Reported measurements

As measured, CuAlO2 (film, 1.4e+18 carriers per cm³, delafossite, oxygen-annealed film) is found to have a hole mobility of 0.2 cm²/(V s). As measured, Cu2ZnSnSe4 (2e+17 carriers per cm³, highest reported, approximate, Hall, 300 K) is found to have a hole mobility of 40 cm²/(V s).